composition	smallest direct gap (experimental) [eV]
Cu3N (film, deposited at N2 flow ratio 0.7, 5.0 Pa, Tauc plot)	2.22
GaP (low temperature)	2.9
ZnIn2Te4 (unpolarized, reflection, 300 K)	1.87
SnS (film, orthorhombic, p-type, chemical bath deposited)	1.18
Ag0.5In1.5Te2.5 (298 K)	0.97
MoSe2 (A exciton transition energy, exciton binding not added, piezoreflectance, 300 K)	1.55
GaP (Gamma-valley transition)	2.9
CdO (polycrystal, optical, degenerate n-type, annealed at 1000 C, Burstein-shifted, photocurrent spectroscopy)	2.29
ZnGeP2 (reflectance spectra, 300 K)	2.39